Ca₂Sb₂O₇ has a 4.02 eV bandgap. The valence and conduction bands of PbSnS₂ are separated by about 1.05 eV.